Reported measurements

According to lab measurements, MnSO4(H2O) (kieserite type) has a unit cell of a = 7.13 Å.